Reported measurements

composition	cohesive energy (measured) [kcal/mol]
Mg (0 K)	35
Pd (heat of sublimation at 25 C, 298 K)	93
Al (heat of sublimation at the melting point)	75
K (heat of atomization at 25 C, 298 K)	22
C (graphite, sublimation energy to C atoms, from temperature dependence up to 2000 K)	177
Re (enthalpy of formation of gaseous atoms at 298 K, 298 K)	187
HgS (four-coordinate structure)	95
MgBr2 (298 K)	214